Laboratory data

| formula | defect level above the valence band [eV], experimental |
|---|---|
| SiC (P63mc, 6H, acceptor, deep Be centres, Be on Si site with adjacent C vacancy, for Be) | 0.6 |
| Si (dominant level in p-type, for Au) | 0.35 |